- Li2SO4(H2O) (monoclinic, unique axis taken as z, 293 K): piezoelectric coefficient d36 (experimental) 6.6 pC/N